- In2CoS4 (Fd-3m, spinel, for Co-S): bond length (experimental) 2.46 Å
- OsTe2 (Pa-3, pyrite type, for Os-Te): bond length (experimental) 2.65 Å
- Nd0.5Ca0.5MnO3 (long in-plane bond, charge-ordered state, for Mn-O, along [-110], 10 K): bond length (experimental) 2.02 Å
- Ag2F (for Ag-F): bond length (experimental) 2.451 Å
- Cr2F5 (C2/c, average in Cr(III) octahedra, for Cr-F): bond length (experimental) 1.89 Å
- Mn7SiO12 (braunite, Mn3+ M4 site, mean of six bonds, for Mn-O): bond length (experimental) 2.036 Å
- NbSe3 (monoclinic, longest of three chain types, for Se-Se): bond length (experimental) 2.91 Å
- CoS (hP4, shortest Co-Co distance, for Co-Co): bond length (experimental) 2.6 Å